Reported measurements

In the laboratory, KNbO3 (at 430 nm, orthorhombic, least principal value, 295 K) shows a refractive index of 2.3.
According to lab measurements, CaHPO4(H2O)2 (at 589 nm, brushite) has a refractive index of 1.5.